Measured properties

## Nb3P (Ti3P type (tP32))
Measured results
superconducting temperature: 1.8 K

## Nb3Ge (film, sputtered)
Measured results
superconducting temperature: 23.2 K

## C4KHg
Measured results
superconducting temperature: 0.72 K

## Zr0.85Nb0.15Ni2Ga (Fm-3m, Heusler, zero-field-cooled, 2.5 mT)
Measured results
superconducting temperature: 2.4 K

## YBa2Cu3O7 (film, electrodeposited on ZrO2, oxygen content nominal)
Measured results
superconducting temperature: 93 K

## YbBa2Cu3O7 (orthorhombic Y123 type, oxygen content 7-x)
Measured results
superconducting temperature: 87 K

## BSr2Ca4Cu5O13 (B-1245, highest reported, optimized doping, nominal oxygen content)
Measured results
superconducting temperature: 85 K

## NdFeAsO0.89F0.11 (approximate value)
Measured results
superconducting temperature: 52 K

## YBa2Cu4O8 (approximate maximum)
Measured results
superconducting temperature: 80 K

## La1.35Pr0.45Sr0.2CuO4 (transition midpoint)
Measured results
superconducting temperature: 21 K

## YBa2Cu3O7 (oxygen content 7-delta)
Measured results
superconducting temperature: 95 K

## YBa2Cu2.7Zn0.3O7 (onset; nominal O7)
Measured results
superconducting temperature: 15 K

## Mo0.3053Re0.3053Ru0.3053Pd0.042Pt0.042C0.3 (fcc)
Measured results
superconducting temperature: 2.46 K

## Tl2Ba2CaCu2O8 (Tl-2212, self-flux grown, nominal oxygen content)
Measured results
superconducting temperature: 112 K

## V
Measured results
superconducting temperature: 5.31 K

## GdBa2Cu3O7 (film, zero resistance, c-axis oriented epitaxial film)
Measured results
superconducting temperature: 92.5 K

## W3O (film, A15)
Measured results
superconducting temperature: 1.1 K

## Bi2K
Measured results
superconducting temperature: 3.57 K

## BaRh2 (Fd-3m, C15)
Measured results
superconducting temperature: 6 K

## Ir (Fm-3m, A1)
Measured results
superconducting temperature: 0.1125 K

## FeSe (bulk, approximate)
Measured results
superconducting temperature: 8 K

## Tc (crystalline bulk element, uncharged)
Measured results
superconducting temperature: 7.8 K

## V3Si (A-15)
Measured results
superconducting temperature: 17.2 K

## Pb (Fm-3m, fcc)
Measured results
superconducting temperature: 7.19 K

## Mo0.5Tc0.5
Measured results
superconducting temperature: 14 K

## Zn (P63/mmc, hcp)
Measured results
superconducting temperature: 0.825 K

## Tl2Ba2Ca2Cu3O10 (Tl-2223, ambient-pressure value before compression)
Measured results
superconducting temperature: 118 K

## WB
Measured results
superconducting temperature: 4.3 K

## Mo3Al2C (β-Mn type)
Measured results
superconducting temperature: 10 K

## Al
Measured results
superconducting temperature: 1.191 K

## TmNi2B2C
Measured results
superconducting temperature: 10.6 K

## Nb78.1Sn7.3Al7.3Ge7.3 (Pm-3n, Cr3Si type)
Measured results
superconducting temperature: 12.5 K